{"formula": "PbSe (from measured sound speeds, 300 K)", "source": "experimental", "shear modulus [GPa]": 25.3}
{"formula": "Y2O3", "source": "experimental", "shear modulus [GPa]": 67}